By experiment, one obtains for Ce (3d5/2, for Ce) a core-level binding energy of 884 eV.

Measurements on MnO2 (α, 2p3/2, second of two components, H+ form, for Mn) yield a core-level binding energy of 642.8 eV.

By experiment, one obtains for GaAs (3d, relative to valence band maximum, for Ga) a core-level binding energy of 18.81 eV.

Measurements on ZrMn2 (3d5/2, relative to Fermi level, for Zr) yield a core-level binding energy of 178.7 eV.

By experiment, one obtains for ReO3 (film, 4f7/2, fitted component at annealed Cu(Re)/SiO2 interface, for Re) a core-level binding energy of 45.3 eV.

Measurements on Ni (Ni 2p main peak, for Ni) yield a core-level binding energy of 852.6 eV.

Measurements on Pd (3d5/2, higher-binding-energy of two surface/bulk components, for Pd) yield a core-level binding energy of 334.92 eV.

Measurements on LiF (1s, for Li) yield a core-level binding energy of 55.7 eV.

Measurements on Tl2O3 (4f7/2, C1s at 285.0 eV, for Tl) yield a core-level binding energy of 118.6 eV.

Measurements on Cu2S (2p3/2, for Cu) yield a core-level binding energy of 931.8 eV.

Measurements on NiO (O 1s, relative to Fermi level, for O) yield a core-level binding energy of 529.6 eV.

Measurements on NiO (powder, O 1s, lattice oxygen, C 1s reference at 284.6 eV, for O) yield a core-level binding energy of 529.4 eV.

Measurements on PtO2 (4d5/2, referenced to C 1s = 284.6 eV, for Pt) yield a core-level binding energy of 318 eV.

Measurements on Sc (3p3/2, relative to Fermi level, for Sc) yield a core-level binding energy of 28.3 eV.

By experiment, one obtains for TiO2 (2p3/2, for Ti) a core-level binding energy of 458 eV.

Measurements on Hf (4f7/2, for Hf) yield a core-level binding energy of 14.2 eV.

By experiment, one obtains for Sn (4p, for Sn) a core-level binding energy of 89 eV.

Measurements on CrP (Pnma, MnP type, 2p3/2, for P) yield a core-level binding energy of 129.1 eV.

By experiment, one obtains for As (3d3/2, for As) a core-level binding energy of 41.7 eV.

By experiment, one obtains for SiO2 (amorphous, film, Si 2p, approximate, thin thermal oxide on 4H-SiC(0001), for Si) a core-level binding energy of 104.5 eV.

By experiment, one obtains for Lu2O3 (4f, ionization energy from vacuum level, for Lu) a core-level binding energy of 16 eV.

Measurements on Sm (3p1/2, for Sm) yield a core-level binding energy of 1541 eV.

Measurements on PrOCl (O 1s main peak, before sputtering, C 1s at 284.6 eV, for O) yield a core-level binding energy of 528.9 eV.

By experiment, one obtains for P (red, 2p3/2, for P) a core-level binding energy of 130.2 eV.